- Sm (metal, for Sm): effective paramagnetic moment (experimental) 1.74 μB